Ti0.1Nb0.9 (calorimetric) | measured | Debye temperature 261 K
KBr (measured at about half the Debye temperature) | measured | Debye temperature 174 K
TlBr (Pm-3m, CsCl type, diffraction, 298 K) | measured | Debye temperature 95 K
Cr (bulk value, listed beside LEED surface values) | measured | Debye temperature 600 K
LiF | measured | Debye temperature 670 K
Ag (low-temperature value) | measured | Debye temperature 225 K
Pu (monoclinic, determined at low temperature) | measured | Debye temperature 150 K
La1.85Sr0.15CuO4 (from T^3 term, calorimetric) | measured | Debye temperature 430 K
Be | measured | Debye temperature 1440 K
La2CuO4 (ceramic, calorimetric) | measured | Debye temperature 460 K
Na (Bloch-Grüneisen fit to resistivity, resistivity) | measured | Debye temperature 202 K
Ag (limit as T approaches 0 K) | measured | Debye temperature 225 K
FeSb2 (from 270-560 K data) | measured | Debye temperature 327 K
Ge (Fd-3m, diamond cubic, from elastic data, elastic) | measured | Debye temperature 377 K
YAl3(BO3)4 (approximate value, from 1.5-25 K data, calorimetric) | measured | Debye temperature 820 K
La2Se3 (I-43d, Th3P4-defect structure) | measured | Debye temperature 240 K